Laboratory data

composition	heat capacity (lab-measured) [J/(mol K)]
NaAlH4	85.5
K4Fe(CN)6 (298 K)	332
Cr (bcc)	22.9
Be (P63/mmc, hcp, 298 K)	16.49